Measured properties

SnTe (Fm-3m, NaCl structure (B1), 298 K) was studied experimentally, and its formation enthalpy equals -61.2 kJ/mol.
Ca3Al2Si3O12 (grossular, 298.15 K) was studied experimentally, and its formation enthalpy equals -6636.3 kJ/mol.
PrCl3(H2O)7 (298 K) was studied experimentally, and its formation enthalpy equals -3180 kJ/mol.
SrI2 (SrI2 type) was studied experimentally, and its formation enthalpy equals -561 kJ/mol.
As measured, B4C (298 K) is found to have a formation enthalpy of -71 kJ/mol.
RbClO4 (orthorhombic, 298 K) was studied experimentally, and its formation enthalpy equals -437 kJ/mol.
As measured, Ta5Si (298 K) is found to have a formation enthalpy of -135 kJ/mol.
TiF3 (298 K) was studied experimentally, and its formation enthalpy equals -1436.2 kJ/mol.
NH4Br (solid, 298 K) was studied experimentally, and its formation enthalpy equals -270.8 kJ/mol.
SnBr4 (P21/c, monoclinic) was studied experimentally, and its formation enthalpy equals -377.4 kJ/mol.
As measured, NaAlSiO4 (nepheline, 298 K) is found to have a formation enthalpy of -2094.7 kJ/mol.
As measured, Ag2FeGeSe4 (second of two phase regions, 298 K) is found to have a formation enthalpy of -221.1 kJ/mol.
BeSO4(H2O)2 (298 K) was studied experimentally, and its formation enthalpy equals -1820.9 kJ/mol.
SnS (298 K) was studied experimentally, and its formation enthalpy equals -107.95 kJ/mol.
As measured, HgO (red, 298 K) is found to have a formation enthalpy of -90.854 kJ/mol.
As measured, KBF4 (I, 298.15 K) is found to have a formation enthalpy of -1887 kJ/mol.